Experimental results

According to lab measurements, Li2SiO3 (amorphous, glass, 298 K) has a formation enthalpy of -377 kcal/mol.
According to lab measurements, SiO2 (298 K) has a formation enthalpy of -209 kcal/mol.
According to lab measurements, NaHSe (II) has a formation enthalpy of -28 kcal/mol.
In the laboratory, NaNH2 shows a formation enthalpy of -28 kcal/mol.